Laboratory data

compound & method & refractive index \\
\hline
SiO2 (Fd-3m, at 589 nm, β-cristobalite) & experiment & 1.466 \\
SrSO4 (at 589 nm, least principal value) & experiment & 1.6214 \\
B2O3 (at 589 nm, in the basal plane) & experiment & 1.648 \\
LiAlSiO4 (at 589 nm, orthorhombic, greatest principal value) & experiment & 1.586 \\
KAlSi3O8 (at 589 nm, microcline, mean of principal indices) & experiment & 1.526 \\
CsCl (Fm-3m, at 486 nm, rock-salt, high-temperature phase) & experiment & 1.543 \\
MgAl2O4 (Fd-3m, at 589 nm, spinel, natural, pink) & experiment & 1.7155 \\
MnAlCl5 (at 589 nm, greatest principal value) & experiment & 1.785 \\
SiO2 (amorphous, at 540 nm, fused quartz) & experiment & 1.46 \\
Bi (at 350 nm) & experiment & 0.82 \\
NaF (at 2000 nm, 291 K) & experiment & 1.317 \\
Se (amorphous, at 1152 nm, vitreous) & experiment & 2.4969 \\
Ba(PO3)2 (amorphous, at 589.3 nm, melt-quenched metaphosphate glass, nominal composition) & experiment & 1.585 \\
BaZrSi3O9 (P-6c2, at 589 nm, bazirite, synthetic, along c) & experiment & 1.685 \\
MgAl2O4 (Fd-3m, at 589 nm, spinel, synthetic) & experiment & 1.7202 \\
Al2O3 (at 589 nm, γ) & experiment & 1.733 \\